Measured properties

[measured] Tc (P63/mmc, A3 (hcp), for Tc-Tc, 298 K): bond length = 2.707 Å
[measured] Na (bcc, for Na-Na, 298 K): bond length = 3.72 Å